Experiment gives Fe0.362Co0.638 a Young's modulus of 205 GPa. Experiment gives B (thermally formed fibre) a Young's modulus of 400 GPa. Experiment gives Ag (polycrystal, rod, 291 K) a Young's modulus of 78.94 GPa. Experiments find that GaAs (F-43m, zincblende, along [100], 300 K) has a Young's modulus of 85.5 GPa. Experiments find that Mg (P63/mmc, hcp) has a Young's modulus of 44.13 GPa. Experiment gives Si3N4 (ceramic, hot-pressed, representative value, 298 K) a Young's modulus of 310 GPa. Experiments find that Al2O3 (ceramic, 99.7 HF grade) has a Young's modulus of 350 GPa. Experiment gives BeO (ceramic, sintered, specific gravity 2.90) a Young's modulus of 352 GPa.